Experimental results

compound	hyperfine field (lab-measured) [kOe]
Fe (dilute Ni solute in Fe host, for Ni, 0 K)	235
NiBr2 (for Ni, 4.2 K)	75
Y3Fe5O12 (Fe3+, octahedral site, for Fe, 300 K)	485
Fe3B7O13Br (trigonal boracite, site C, for Fe, 14.9 K)	50
Fe (Ni impurity in Fe host, for Ni, 77 K)	235
Y(Mn0.4Fe0.6)12 (I4/mmm, 8f site, for Fe, 78 K)	81
CeNi2Sn2 (CaBe2Ge2 type, transferred field at Sn, from line broadening below 10 K, for Sn)	3
MnFeF5(H2O)2 (Fe3+ site, for Fe, 4.2 K)	534
GdNi2 (for Gd, 4.2 K)	120
Ti0.24Fe2.76O4 (Fd-3m, spinel, A site Fe3+, for Fe, 298 K)	480
FeSO4 (at liquid helium temperature, for Fe)	185
Eu (151Eu nucleus, total field, for Eu)	265